Measured properties

[measured] Ag (bulk metal, 273 K): resistivity = 1.49 μΩ cm
[measured] Mg (along c, 293 K): resistivity = 3.8 μΩ cm